Experiment gives Rh (integral heat, almost independent of coverage, for CO) a heat of adsorption of 41 kcal/mol.

Experiment gives Si (film, evaporated film, initial heat, for O2, 298 K) a heat of adsorption of 210 kcal/mol.

Experiments find that Ta (film, initial heat, for CO2, 298 K) has a heat of adsorption of 182 kcal/mol.

Experiments find that C (graphite, graphitized carbon black, initial differential heat, approximate, for s-butanol) has a heat of adsorption of 8.9 kcal/mol.

Experiment gives W ((100) face, for H2) a heat of adsorption of 35 kcal/mol.

Experiment gives C (powder, uncoated graphitized carbon, low coverage, for n-hexane, 373 to 423 K) a heat of adsorption of 10 kcal/mol.

Experiments find that Fe (chemisorption, for O2) has a heat of adsorption of 136 kcal/mol.

Experiment gives Pd ((100) face, isosteric, extrapolated to zero coverage, for Xe) a heat of adsorption of 7.5 kcal/mol.